formula & method & unit cell \\
\hline
Tl0.5Pb0.5Sr2CaCu2O7 (tetragonal) & experiment & a = 3.8 Å, c = 12.11 Å \\
BiOF (tP6) & experiment & a = 3.75 Å \\
Pd2MnIn (L21/B2, 298 K) & experiment & a = 6.37 Å \\
Sr0.98AlEu0.02Si4N7 (α, orthorhombic) & experiment & c = 4.95 Å \\
La0.75Sr0.25Co0.97Mn0.03O3 (R-3c, ceramic, rhombohedral perovskite, nominal composition, oxygen content 3-delta not determined) & experiment & a = 5.42 Å, c = 13.29 Å \\
(NH4)2Zn(SO4)2(H2O)6 (Tutton salt) & experiment & a = 9.28 Å, b = 12.57 Å, c = 6.25 Å \\
BaFeO2.63 (cubic) & experiment & a = 8.05 Å \\
Na6Fe2(CO3)4(SO4) (Fd-3, ferrotychite) & experiment & a = 13.96 Å \\
La2(Li0.5Ni0.5)O4 (I4/mmm, K2NiF4 type) & experiment & a = 3.75 Å, c = 12.89 Å \\
PtAs2 (Pa-3, sperrylite) & experiment & a = 6 Å \\
MnO2 (P42/mnm, pyrolusite, 298 K) & experiment & a = 4.39 Å, c = 2.87 Å \\
Ni2Al3 (P-3m1, Ni2Al3 type) & experiment & a = 4.04 Å, c = 4.9 Å \\
Cu5Sn (bcc-type, more or less ordered) & experiment & a = 2.97 Å \\
Fe2WO6 & experiment & a = 4.57 Å, b = 16.72 Å, c = 4.95 Å \\
Bi0.49La0.01Na0.5TiO3 (ceramic, perovskite, rhombohedral, pseudocubic cell, 298 K) & experiment & a = 3.93 Å \\
(UO2)(HSeO3)2(H2O) & experiment & a = 6.35 Å, b = 12.58 Å, c = 9.97 Å \\